By experiment, one obtains for PON (cristobalite-type, fourth-order Birch-Murnaghan fit to 55 GPa, 298 K) a bulk modulus of 59.8 GPa.
By experiment, one obtains for NaCl (Fm-3m, rocksalt, adiabatic) a bulk modulus of 25 GPa.